Reported measurements

formula, source, breakdown field [MV/cm]
"AlN (ceramic, commercial sintered ceramic)", lab-measured, 0.3
Bi2O3 (film), lab-measured, 0.7
"SiO2 (amorphous, film, 10 nm film, two-step furnace oxidation, average catastrophic breakdown)", lab-measured, 13.5
"Al2O3 (film, 0.6 um thick)", lab-measured, 1.5